Reported measurements

[experimental] WN (Fm-3m, NaCl type (B1), for W-N): bond length = 2.06 Å
[experimental] (NH4)2WO2S2 (monoclinic, for W-S): bond length = 2.193 Å
[experimental] K2SeO4 (Pnma, II, shortest K(1)-O distance, for K-O): bond length = 2.64 Å
[experimental] Si (crystalline, for Si-Si): bond length = 2.35 Å
[experimental] S4N4 (for S-N): bond length = 1.62 Å
[experimental] V2H (for V-H): bond length = 1.65 Å
[experimental] Mn7(SiO4)3(OH)2 (P21/c, leucophoenicite, shortest, Mn(3)-O(3), for Mn-O): bond length = 2.073 Å
[experimental] Tl2Ba2CaCu2O8 (2212, Ca site partly Tl-substituted, for Ca-O, 90 K): bond length = 2.464 Å
[experimental] Bi0.34Ca2.66Fe3.67V1.33O12 (Ia-3d, garnet, tetrahedral mixed site average, for (Fe,V)-O): bond length = 1.798 Å
[experimental] Ca (for Ca-Ca): bond length = 3.93 Å
[experimental] Sr (β, hcp, for Sr-Sr, 521 K): bond length = 4.31 Å
[experimental] FeAsS (arsenopyrite, for As-Fe): bond length = 2.37 Å